Task: give the experimental result for Pd80Si20 (amorphous, derived from measured elastic constants, 298 K).
Answer: bulk modulus 182 GPa

Task: give the experimental result for Al67Ti25Cr8 (Pm-3m, L1_2).
Answer: bulk modulus 75 GPa

Task: give the experimental result for Y3Al5O12 (garnet).
Answer: bulk modulus 187 GPa

Q: What bulk modulus has been measured for Ag (Fm-3m, fcc, 298 K)?
A: 101 GPa.

Task: give the experimental result for Mn2SiO4.
Answer: bulk modulus 129 GPa

Task: give the experimental result for C (Fd-3m, diamond).
Answer: bulk modulus 441 GPa

Task: give the experimental result for Sn (β, 293 K).
Answer: bulk modulus 58.2 GPa

Q: What bulk modulus has been measured for W?
A: 338.1 GPa.

Q: What bulk modulus has been measured for Cr2SiO4?
A: 95 GPa.

Task: give the experimental result for B6O.
Answer: bulk modulus 228 GPa

Task: give the experimental result for KBr (Fm-3m, rocksalt, low-temperature limit).
Answer: bulk modulus 17.7 GPa

Q: What bulk modulus has been measured for Mg3Al2Si3O12 (Ia-3d, powder, pyrope garnet, isothermal, fitted with K0'=1.6, 298 K)?
A: 172 GPa.